Reported measurements

[experimental] AgBr (adiabatic bulk modulus): pressure derivative of the bulk modulus = 6.8
[experimental] Fe3C (powder, 300 K): pressure derivative of the bulk modulus = 5.2
[experimental] InAs (4-coordinate): pressure derivative of the bulk modulus = 6.8
[experimental] SiO2 (quartz): pressure derivative of the bulk modulus = 6
[experimental] MgO (periclase, Vinet equation of state, 300 K): pressure derivative of the bulk modulus = 4.2
[experimental] Ta (Birch equation fit, 300 K): pressure derivative of the bulk modulus = 2.8
[experimental] CaSiO3 (Pm-3m, cubic perovskite, high-pressure phase, zero-pressure value from Birch-Murnaghan fit): pressure derivative of the bulk modulus = 4.3
[experimental] Ta (isothermal, 298 K): pressure derivative of the bulk modulus = 3.8
[experimental] H2 (solid, isothermal, normal hydrogen, 4.2 K): pressure derivative of the bulk modulus = 7
[experimental] PbTe (Fm-3m, NaCl-type, 298 K): pressure derivative of the bulk modulus = 5.4
[experimental] NaNO2: pressure derivative of the bulk modulus = 4.3
[experimental] NaBH4: pressure derivative of the bulk modulus = 5